Laboratory data

LiTaO3 (298 K) | experimental | elastic constant C13 81.2 GPa
SnO2 (P42/mnm, cassiterite (rutile structure), 298 K) | experimental | elastic constant C13 155.5 GPa
GaS | experimental | elastic constant C13 14.3 GPa
K2.89Li1.55Nb5.11O15 (tetragonal, constant electric field) | experimental | elastic constant C13 59 GPa
CaB2Si2O8 (danburite, 298 K) | experimental | elastic constant C13 64 GPa
LiNbO3 (299 K) | experimental | elastic constant C13 65.13 GPa
BaB2O4 (β (trigonal), 298 K) | experimental | elastic constant C13 49.4 GPa
Ag3AsS3 (proustite, 298 K) | experimental | elastic constant C13 29.6 GPa
ZnO (hexagonal) | experimental | elastic constant C13 106.1 GPa
CdS (P63mc, wurtzite) | experimental | elastic constant C13 46.3 GPa
CaCO3 (R-3c, calcite) | experimental | elastic constant C13 53.5 GPa
LiTaO3 (constant electric field) | experimental | elastic constant C13 81.2 GPa
Gd (P63/mmc, α, hcp, adiabatic, 298 K) | experimental | elastic constant C13 21.3 GPa
Ga (orthorhombic, adiabatic, 273 K) | experimental | elastic constant C13 28 GPa
NaNO2 (orthorhombic) | experimental | elastic constant C13 15.6 GPa